Laboratory data

By experiment, one obtains for Na2S2O3(H2O)5 (given as specific gravity) a density of 1.73 g/cm³.
By experiment, one obtains for Na2HAsO4(H2O)12 a density of 1.736 g/cm³.
Measurements on Pb14As6S23 (P21/m, jordanite, measured density) yield a density of 6.44 g/cm³.
By experiment, one obtains for Ag2SrGeS4 (tetragonal, calculated from X-ray cell) a density of 4.688 g/cm³.
By experiment, one obtains for FeIn2S3.8Se0.2 (Fd-3m, spinel, 298 K) a density of 4.64 g/cm³.
Measurements on SrF2 (300 K) yield a density of 4.277 g/cm³.
Measurements on NdB4 yield a density of 5.824 g/cm³.
By experiment, one obtains for Li (78 K) a density of 0.542 g/cm³.